Laboratory data

Experiment gives Yb (Im-3m, β, bcc (W type), phase stable above 1005 K) a unit cell of a = 4.44 Å.

Experiments find that Fe0.92Ge0.08 (α solid solution, heat treated at 1000 C) has a unit cell of a = 2.877 Å.

Experiments find that S (orthorhombic) has a unit cell of b = 12.87 Å, c = 24.56 Å.

Experiment gives Nb3B4 (Ta3B4 type) a unit cell of c = 3.13 Å.

Experiments find that Te (P3121, hexagonal) has a unit cell of a = 4.457 Å, c = 5.927 Å.

Experiment gives Ni3Sn4 (powder, Ni3Sn4 type) a unit cell of c = 5.211 Å.

Experiment gives FeOOH (γ) a unit cell of a = 3.87 Å, c = 3.06 Å.

Experiments find that KAlSi3O8 (microcline, triclinic) has a unit cell of a = 8.54 Å, b = 12.97 Å, c = 7.22 Å.

Experiments find that ErBa2Cu3O7 (ceramic, unirradiated) has a unit cell of a = 3.812 Å, b = 3.873 Å, c = 11.619 Å.

Experiment gives Pt3Tm (Pm-3m, ordered Cu3Au type) a unit cell of a = 4.042 Å.

Experiments find that Ca10(PO4)6(CO3)(H2O) (carbonate-apatite) has a unit cell of a = 9.43 Å, c = 6.89 Å.

Experiment gives LaCrO3 (perovskite, cubic or pseudocubic perovskite cell) a unit cell of a = 3.874 Å.

Experiment gives Sr(Fe0.67Re0.33)O3 ((NH4)3FeF6 type) a unit cell of a = 7.89 Å.

Experiments find that MoBe12 (I4/mmm, ThMn12 type) has a unit cell of a = 7.286 Å.

Experiments find that AlB10 (orthorhombic) has a unit cell of a = 8.88 Å, b = 9.1 Å, c = 5.69 Å.

Experiment gives Dy2O2SO4 (powder, orthorhombic) a unit cell of a = 4.152 Å.

Experiment gives (NH4)3VF6 a unit cell of a = 9.06 Å.

Experiments find that PrCr2B6 (298 K) has a unit cell of a = 6.611 Å, b = 8.325 Å, c = 3.136 Å.

Experiments find that Ba0.85Sr0.15Ti0.85Zr0.15O3 (ceramic, cubic perovskite, coexisting with tetragonal phase, 298 K) has a unit cell of a = 4.018 Å.

Experiments find that Ti3SiC2 (P63/mmc) has a unit cell of c = 17.669 Å.

Experiment gives CaZnSiO4(H2O) (clinohedrite) a unit cell of a = 5.09 Å, b = 15.829 Å, c = 5.386 Å.

Experiment gives GeSnSb2Te5 (trigonal) a unit cell of a = 4.275 Å, c = 17.416 Å.

Experiment gives Na2Co5Mo4Cl4O16 a unit cell of a = 10.706 Å, b = 8.852 Å, c = 10.663 Å.

Experiment gives MgO (rock-salt) a unit cell of a = 4.211 Å.

Experiment gives SiO2 (P63/mmc, high tridymite (hexagonal), high-temperature form, near 400 C, average structure) a unit cell of a = 5.05 Å, c = 8.28 Å.

Experiment gives PdH a unit cell of a = 4.09 Å.

Experiments find that Ba5Si8O21 (monoclinic) has a unit cell of c = 13.894 Å.

Experiment gives Cu2GeS3 (H.T., 298 K) a unit cell of a = 5.317 Å.

Experiment gives TaC0.91 (Fm-3m, NaCl type) a unit cell of a = 4.456 Å.

Experiments find that CaCl2 (CaCl2 type) has a unit cell of a = 6.259 Å, b = 6.444 Å, c = 4.17 Å.

Experiments find that (La0.925Ca0.075)2CuO4 (orthorhombic) has a unit cell of a = 3.772 Å, b = 3.808 Å, c = 13.168 Å.

Experiments find that GaOOH (powder, α (goethite type)) has a unit cell of a = 4.58 Å, b = 9.8 Å, c = 2.97 Å.